Laboratory data

formula	formation enthalpy (experimental) [kJ/mol]
CaAl2Al2Si2O10(OH)2 (margarite, 298 K)	-6241.6
VB2 (298 K)	-203.67